Laboratory data

## PbBi2S4 (galenobismutite, orthorhombic, calculated from X-ray cell)
Measured results
density: 7.19 g/cm³